Measured properties

Q: What Poisson's ratio has been measured for NaCl (isotropic, derived from measured elastic moduli, 300 K)?
A: 0.256.

Task: give the experimental result for BN (β, cubic).
Answer: Poisson's ratio 0.15

Q: What Poisson's ratio has been measured for MgAl2O4 (Fd-3m, spinel)?
A: 0.294.

Task: give the experimental result for ZnSe (cubic).
Answer: Poisson's ratio 0.28

Task: give the experimental result for Pr (α, 298 K).
Answer: Poisson's ratio 0.281

Task: give the experimental result for Ar (solid, 60 K).
Answer: Poisson's ratio 0.27

Q: What Poisson's ratio has been measured for V (Im-3m, bcc, 298 K)?
A: 0.35.

Task: give the experimental result for Si3N4 (ceramic, β, hot-pressed with Y2O3 additive, free-abrasive machined, from (323) reflection).
Answer: Poisson's ratio 0.27